## BaFe12O19 (M-type hexaferrite)
Measured results
Curie temperature: 720 K

## RuSr2GdCu2O8
Measured results
Curie temperature: 132 K